{"formula": "CaSiO3 (pseudo-wollastonite, 298 K)", "source": "lab-measured", "formation enthalpy [kcal/mol]": -377}